Experimental results

| composition | thermal conductivity [W/(m K)], lab-measured |
|---|---|
| Al2O3 (ceramic) | 34.7 |
| P (P4, 300 K) | 0.235 |
| SiC (beta, CVD, 298 K) | 198 |
| SiC (ceramic, sintered, density 3.15 g/cm3, 293 K) | 110 |
| MoSi2 | 45 |
| Al (373 K) | 216 |
| Al2O3 (ceramic, 99% Al2O3 commercial ceramic) | 25.1 |
| Fe2VAl (total, unsubstituted alloy) | 26 |